Si12Mg8O30(OH)4(H2O)12 (sepiolite, orthorhombic) by measurement -> unit cell b = 26.8 Å, c = 13.4 Å
Bi2MoO6 (koechlinite) by measurement -> unit cell a = 5.482 Å, b = 16.193 Å, c = 5.509 Å
TaCo1.5Ge0.5 (P63/mmc, MgZn2 type) by measurement -> unit cell a = 4.875 Å, c = 7.817 Å
GdMnO3 (polycrystal, orthorhombic perovskite) by measurement -> unit cell a = 5.318 Å, b = 5.835 Å, c = 7.444 Å
Fe (Im-3m, β (A2), 1070 K) by measurement -> unit cell a = 2.9 Å
Co3Sn2 (γ hP6) by measurement -> unit cell a = 4.11 Å
Bi3AlSb2O11 (cubic) by measurement -> unit cell a = 9.433 Å
LaAlO3 (trigonal perovskite, hexagonal axes) by measurement -> unit cell a = 5.364 Å, c = 13.12 Å
AlPO4 (P3121, berlinite) by measurement -> unit cell a = 4.943 Å, c = 10.948 Å
CdTlSe2 (tetragonal (β)) by measurement -> unit cell a = 12.174 Å, c = 7.212 Å
CoAl2O4 (Fd-3m, spinel) by measurement -> unit cell a = 8.095 Å
Ba0.77Sr0.23TiO3 (P4mm) by measurement -> unit cell a = 3.977 Å, c = 3.988 Å
MnCl2(H2O)4 (monoclinic) by measurement -> unit cell b = 9.55 Å, c = 6.15 Å
Bi2Te2Se (R-3m, tetradymite-type) by measurement -> unit cell a = 4.28 Å, c = 29.86 Å
KHg (HgK type) by measurement -> unit cell a = 6.59 Å, b = 6.76 Å, c = 7.06 Å
KLaF4 (Fm-3m, α, CaF2 type (C1)) by measurement -> unit cell a = 5.94 Å